{"formula": "ZnO (288 K)", "source": "experimental", "formation enthalpy [kJ/mol]": -353.4}
{"formula": "Pt3O4 (298 K)", "source": "experimental", "formation enthalpy [kJ/mol]": -164}
{"formula": "Yb2O3 (cubic, 298 K)", "source": "experimental", "formation enthalpy [kJ/mol]": -1814.5}
{"formula": "VN (298 K)", "source": "experimental", "formation enthalpy [kJ/mol]": -217.5}
{"formula": "NH4Cl (salammoniac, 298 K)", "source": "experimental", "formation enthalpy [kJ/mol]": -314.6}
{"formula": "Cs2CO3", "source": "experimental", "formation enthalpy [kJ/mol]": -1127}
{"formula": "Al2O3 (α)", "source": "experimental", "formation enthalpy [kJ/mol]": -1676.6}
{"formula": "CaSO4(H2O)2 (gypsum, 298 K)", "source": "experimental", "formation enthalpy [kJ/mol]": -2023.4}
{"formula": "AgNO2 (298 K)", "source": "experimental", "formation enthalpy [kJ/mol]": -45}
{"formula": "KHF2 (alpha, 298 K)", "source": "experimental", "formation enthalpy [kJ/mol]": -927.68}
{"formula": "Ga(OH)3 (298 K)", "source": "experimental", "formation enthalpy [kJ/mol]": -964.4}
{"formula": "CsIO3 (298 K)", "source": "experimental", "formation enthalpy [kJ/mol]": -525.9}
{"formula": "MnCl2 (CdI2 type)", "source": "experimental", "formation enthalpy [kJ/mol]": -481}
{"formula": "Nd2O3 (P-3m1, A-type (hexagonal), 298.15 K)", "source": "experimental", "formation enthalpy [kJ/mol]": -1808}
{"formula": "GaI3 (orthorhombic)", "source": "experimental", "formation enthalpy [kJ/mol]": -220}
{"formula": "ThB6 (cubic, 298 K)", "source": "experimental", "formation enthalpy [kJ/mol]": -228}
{"formula": "UAs2 (298 K)", "source": "experimental", "formation enthalpy [kJ/mol]": -252}
{"formula": "ZrBr2", "source": "experimental", "formation enthalpy [kJ/mol]": -418}
{"formula": "In2O3 (cubic, 298 K)", "source": "experimental", "formation enthalpy [kJ/mol]": -926}
{"formula": "Mn3O4 (α, 298 K)", "source": "experimental", "formation enthalpy [kJ/mol]": -1387.2}
{"formula": "CeO2 (298 K)", "source": "experimental", "formation enthalpy [kJ/mol]": -1082.8}
{"formula": "Co(NH3)6I3", "source": "experimental", "formation enthalpy [kJ/mol]": -868.2}
{"formula": "YF3 (YF3 type)", "source": "experimental", "formation enthalpy [kJ/mol]": -1720}
{"formula": "UTeO5 (schmitterite, 298.15 K)", "source": "experimental", "formation enthalpy [kJ/mol]": -1603.7}
{"formula": "NaOH (298 K)", "source": "experimental", "formation enthalpy [kJ/mol]": -427.05}
{"formula": "AuSn (P63/mmc, NiAs type, 298 K)", "source": "experimental", "formation enthalpy [kJ/mol]": -30.1}
{"formula": "BiF3 (cubic)", "source": "experimental", "formation enthalpy [kJ/mol]": -904}
{"formula": "Na2WO4 (cubic, 298 K)", "source": "experimental", "formation enthalpy [kJ/mol]": -1547}
{"formula": "ZnSiO3 (orthorhombic)", "source": "experimental", "formation enthalpy [kJ/mol]": -1232}
{"formula": "Al3Ni2 (δ)", "source": "experimental", "formation enthalpy [kJ/mol]": -282.6}
{"formula": "VO (cubic)", "source": "experimental", "formation enthalpy [kJ/mol]": -432}
{"formula": "AmOHCO3(H2O)0.5 (powder, orthorhombic, 298.15 K)", "source": "experimental", "formation enthalpy [kJ/mol]": -1682.9}